compound	saturation magnetisation (measured) [T]
Yb3Fe5O12 (Ia-3d, garnet, 300 K)	0.16
Gd0.95Tb0.75Er1.3Al0.5Fe4.5O12 (garnet, 298 K)	0.018
MnAl (P4/mmm, film, L1_0)	0.67
Li0.5Fe2.5O4 (spinel, 0 K)	0.41